{"formula": "GaAs0.65Sb0.35 (film)", "source": "experimental", "unit cell": "a = 5.81 Å"}
{"formula": "V3Pt (Pm-3n, A15)", "source": "experimental", "unit cell": "a = 4.817 Å"}